composition, source, Curie temperature [K]
"SrRuO3 (Pnma, polycrystal, orthorhombic perovskite)", lab-measured, 165
Fe5Si3, lab-measured, 385
"MgFe2O4 (ceramic, spinel, combustion-synthesised, sintered at 900 C)", lab-measured, 610
Tb (ferromagnetic to helimagnetic transition), lab-measured, 220